Values from experiment

SiC (particles or whiskers) | lab-measured | linear thermal expansion coefficient 4 10⁻⁶/K
NaClO3 (373 K) | lab-measured | linear thermal expansion coefficient 47.7 10⁻⁶/K
SiC (α (hexagonal), 298 to 2273 K) | lab-measured | linear thermal expansion coefficient 5.77 10⁻⁶/K
Mo (293 K) | lab-measured | linear thermal expansion coefficient 5.35 10⁻⁶/K
Y0.8Ca0.2CrO3 | lab-measured | linear thermal expansion coefficient 9.6 10⁻⁶/K
S (natural, from Sicily, 313 K) | lab-measured | linear thermal expansion coefficient 64.13 10⁻⁶/K
Sb (in the basal plane, 313 K) | lab-measured | linear thermal expansion coefficient 8.82 10⁻⁶/K
Al2O3 (R-3c, sapphire, along c, 293 to 323 K) | lab-measured | linear thermal expansion coefficient 6.6 10⁻⁶/K
CaMgSi2O6 (diopside, along b) | lab-measured | linear thermal expansion coefficient 16.7 10⁻⁶/K
KMg3(Si3Al)O10F2 (fluor-phlogopite, mean, below 400 C, along a) | lab-measured | linear thermal expansion coefficient 9.2 10⁻⁶/K
InSb (cubic, 600 K) | lab-measured | linear thermal expansion coefficient 6.1 10⁻⁶/K
Yb2Zr2O7 (Fm-3m, ceramic, fluorite, 1273 K) | lab-measured | linear thermal expansion coefficient 10.4 10⁻⁶/K
MgO (mean value) | lab-measured | linear thermal expansion coefficient 13.5 10⁻⁶/K
Zn (along c, 80 K) | lab-measured | linear thermal expansion coefficient 64.1 10⁻⁶/K
AgGaSe2 (I-42d, powder, chalcopyrite, along c, 751 K) | lab-measured | linear thermal expansion coefficient -16.94 10⁻⁶/K
SiC (ceramic, sintered body) | lab-measured | linear thermal expansion coefficient 3.2 10⁻⁶/K
LiAlSiO4 (β eucryptite, along c) | lab-measured | linear thermal expansion coefficient -17.6 10⁻⁶/K
TaN | lab-measured | linear thermal expansion coefficient 5.5 10⁻⁶/K
Pt0.68Rh0.32 (293 to 1273 K) | lab-measured | linear thermal expansion coefficient 10.3 10⁻⁶/K
LiNbO3 (hexagonal, along a) | lab-measured | linear thermal expansion coefficient 14.8 10⁻⁶/K
Fe (253 to 273 K) | lab-measured | linear thermal expansion coefficient 10.93 10⁻⁶/K
Al2O3 (along a, 294 K) | lab-measured | linear thermal expansion coefficient 4.3 10⁻⁶/K
LiAlSi2O6 (β-spodumene, 298 K) | lab-measured | linear thermal expansion coefficient 1.9 10⁻⁶/K
GaAs | lab-measured | linear thermal expansion coefficient 6.12 10⁻⁶/K